## Nb (polycrystal, for Nb, 2073 to 2273 K)
Experimental results
diffusion prefactor D0: 0.91 cm²/s